| formula | transition pressure [kbar], experimental |
|---|---|
| KBr | 18 |
| CaMgGe2O6 (diopside, approximate, disproportionation to CaGeO3 garnet + MgGeO3 ilmenite, 973 K) | 70 |
| Fe2SiO4 (olivine, to spinel, 1773 K) | 60 |
| SmS (Fm-3m, NaCl type, to collapsed metallic phase, same NaCl structure, increasing pressure, 298 K) | 6.5 |
| Bi (high-pressure Bi transition, calibration fixed point, not the first transition) | 77 |
| Ag2HgI4 (I-4, β, to six-coordinated structure) | 6.2 |
| Ge (amorphous, to crystalline state, 298 K) | 60 |
| CeP (Fm-3m, rocksalt (B1), to B2, from collapsed B1) | 150 |
| Mg2SiO4 (olivine, to beta-phase, approximate, above 1000 C) | 120 |
| MnF2 (rutile, to orthorhombic high-pressure phase, 298 K) | 9.5 |
| ZnSiO3 (clinopyroxene, to ilmenite structure, 1273 K) | 111 |
| SmS (Fm-3m, rocksalt, to metallic (golden) rocksalt phase, 298 K) | 6.5 |
| Sm0.95Pr0.05S0.95Se0.05 (polycrystal, NaCl type, semiconducting, to metallic phase, discontinuous, 300 K) | 8 |
| CaCO3 (R-3c, calcite, to aragonite, 673 K) | 10 |
| ZnS (to metallic phase, increasing pressure, 298 K) | 162 |
| Ba (higher-pressure resistance transition, 298 K) | 130 |
| As2Se3 (amorphous, to high-pressure amorphous phase, reversible, 298 K) | 10 |
| Bi (III, to phase V; pressure-scale fixed point) | 77 |
| ZnO (P63mc, wurtzite, to rock salt structure, 298 K) | 89 |
| SiO2 (P3221, α-quartz, to stishovite) | 85 |
| NaCl (Fm-3m, NaCl structure, to CsCl structure (Pm3m)) | 300 |
| Sm4Bi3 (I-43d, anti-Th3P4 type, to isostructural anti-Th3P4 phase, Sm valence change, increasing pressure, approximate, 298 K) | 26 |
| CeP (Fm-3m, B1, to B2, from the high-pressure B1 phase with delocalized f electrons) | 150 |
| NaCl (Fm-3m, NaCl-type, to CsCl-type structure, 298 K) | 300 |